{"formula": "BaO (square of refractive index)", "source": "measured", "electronic permittivity": 4}
{"formula": "Ge (Fd-3m, diamond, 298 K)", "source": "measured", "electronic permittivity": 16}
{"formula": "TiO2 (P42/mnm, rutile, in the basal plane)", "source": "measured", "electronic permittivity": 6}
{"formula": "TlCl (Pm-3m, CsCl type)", "source": "measured", "electronic permittivity": 5}